By experiment, one obtains for ZrO2 (tetragonal, approximate, depends on stabiliser content) a density of 6.1 g/cm³.
Measurements on NaNH4SeO4(H2O)2 (293 K) yield a density of 2 g/cm³.
Measurements on Ni2MnGa (Fm-3m, L2_1, X-ray density from cell with a = 5.805 A) yield a density of 8.2 g/cm³.
By experiment, one obtains for BeAl2O4 (Pnma, chrysoberyl, Cr-doped) a density of 3.7 g/cm³.